As measured, W (apparent Richardson value, uncorrected for temperature dependence) is found to have a work function of 4.53 eV.